Measured properties

composition & method & linear thermal expansion coefficient [10⁻⁶/K] \\
\hline
Ir (powder, 303 K) & experiment & 6.21 \\